Reported measurements

Experiment gives SiO2 (amorphous) a formation enthalpy of -902.07 kJ/mol.

Experiments find that NiSi has a formation enthalpy of -85.772 kJ/mol.

Experiments find that OsO2 (298 K) has a formation enthalpy of -294.55 kJ/mol.

Experiment gives Hg(CNO)2 (298 K) a formation enthalpy of 268 kJ/mol.

Experiment gives Fe2O3 (R-3c, α, haematite, corundum type, 298 K) a formation enthalpy of -822 kJ/mol.

Experiments find that Sb2Te3 (trigonal) has a formation enthalpy of -57 kJ/mol.

Experiments find that InI (298 K) has a formation enthalpy of -116 kJ/mol.

Experiments find that Ca(OH)2 (298 K) has a formation enthalpy of -983.68 kJ/mol.

Experiment gives Na3PO4 (tetragonal, 298 K) a formation enthalpy of -1916.9 kJ/mol.

Experiments find that NiS (trigonal, 298 K) has a formation enthalpy of -83 kJ/mol.

Experiments find that Al2O3 (κ, 298 K) has a formation enthalpy of -1666.5 kJ/mol.

Experiments find that CuS (298 K) has a formation enthalpy of -52 kJ/mol.

Experiments find that TlF (298 K) has a formation enthalpy of -312.5 kJ/mol.

Experiment gives Cu2O (α, 298 K) a formation enthalpy of -166.69 kJ/mol.

Experiment gives CaSO3(H2O)2 (hexagonal) a formation enthalpy of -1753 kJ/mol.

Experiments find that K2SeO4 (298 K) has a formation enthalpy of -1110 kJ/mol.

Experiment gives Sr2U3O11 (298 K) a formation enthalpy of -5243.7 kJ/mol.

Experiments find that AlCl3 (crystalline, anhydrous) has a formation enthalpy of -704.6 kJ/mol.

Experiments find that WS2 (298 K) has a formation enthalpy of -259.41 kJ/mol.

Experiments find that Ca(OH)2 (portlandite, 298.15 K) has a formation enthalpy of -986.09 kJ/mol.

Experiments find that C (diamond, 298.15 K) has a formation enthalpy of 1.8 kJ/mol.

Experiments find that AlCl3 (298 K) has a formation enthalpy of -695.8 kJ/mol.

Experiments find that CuO (monoclinic) has a formation enthalpy of -156 kJ/mol.

Experiment gives SrF2 (Fm-3m, fluorite) a formation enthalpy of -1217 kJ/mol.